Measured properties

compound & method & Grüneisen parameter \\
\hline
Mo (from measured expansion, compressibility, heat capacity, 298 K) & experiment & 1.57 \\
MgO (thermodynamic gamma) & experiment & 1.54 \\
Al (Fm-3m, fcc) & experiment & 2.41 \\
MgO (1000 K) & experiment & 1.54 \\